{"formula": "BiCuSeO (P4/nmm)", "source": "experimental", "band gap [eV]": 0.75}
{"formula": "Ag0.4In1.6Te2.6 (indirect, 298 K)", "source": "experimental", "band gap [eV]": 0.93}